Reported measurements

Task: give the experimental result for NaCo2O4 (p-type, approximate, 300 K).
Answer: Seebeck coefficient 100 μV/K

Task: give the experimental result for Pt (1473 K).
Answer: Seebeck coefficient -24 μV/K

Task: give the experimental result for Ti (older Pb reference scale, 80 K).
Answer: Seebeck coefficient -3 μV/K

Q: What Seebeck coefficient has been measured for Ru (older Pb reference scale, 273 K)?
A: -1.5 μV/K.

Q: What Seebeck coefficient has been measured for Er (500 K)?
A: 1.9 μV/K.

Task: give the experimental result for PuC (approximate value).
Answer: Seebeck coefficient 10 μV/K

Task: give the experimental result for Tl2Ba2Ca0.75Y0.25Cu1.92Co0.08O8 (ceramic, Tl-2212, nominal cations, 300 K).
Answer: Seebeck coefficient 51 μV/K

Task: give the experimental result for ZnCr2Se4 (Fd-3m, 3.9e+16 carriers per cm³, spinel, undoped, not annealed, 298 K).
Answer: Seebeck coefficient 620 μV/K

Q: What Seebeck coefficient has been measured for CoSb3 (2.4e+18 carriers per cm³, skutterudite, Ni-doped, n-type, 298 K)?
A: -280 μV/K.

Task: give the experimental result for SnTe (p-type, hole density similar to 4e19 per cm3, approximate, 300 K).
Answer: Seebeck coefficient 25 μV/K

Q: What Seebeck coefficient has been measured for WSe2 (P63/mmc, 2.4e+17 carriers per cm³, 2H, p-type, along c)?
A: 990 μV/K.

Q: What Seebeck coefficient has been measured for TaC (298 K)?
A: -1.5 μV/K.